Reported measurements

Ge (for Pb, 1073 K) | measured | diffusion prefactor D0 1600 cm²/s
Y2O3 (C-type, undoped, oxygen pressure 150 Torr, for O, 1373 to 1773 K) | measured | diffusion prefactor D0 7.3e-06 cm²/s
SiO2 (amorphous, film, for O2) | measured | diffusion prefactor D0 0.00027 cm²/s
ZrSiO4 (I41/amd, zircon, 4He, natural, radiation dose 1.5e18 alpha/g, for He, along c) | measured | diffusion prefactor D0 0.0265 cm²/s
Si (singly negative vacancy component, intrinsic conditions, for As) | measured | diffusion prefactor D0 12 cm²/s
Ni (for H) | measured | diffusion prefactor D0 0.00204 cm²/s
Fe (for Au) | measured | diffusion prefactor D0 0.7 cm²/s
Zr (polycrystal, α, for C, 873 to 1123 K) | measured | diffusion prefactor D0 0.002 cm²/s
U (polycrystal, beta, for U, 963 to 1023 K) | measured | diffusion prefactor D0 0.0028 cm²/s
Si (interstitial diffusion, intrinsic Si, average of two data sets, for Co, 1173 to 1373 K) | measured | diffusion prefactor D0 0.0042 cm²/s
Ti (polycrystal, β, for Fe, 1173 to 1873 K) | measured | diffusion prefactor D0 0.0078 cm²/s
Se (for Se, along c) | measured | diffusion prefactor D0 0.2 cm²/s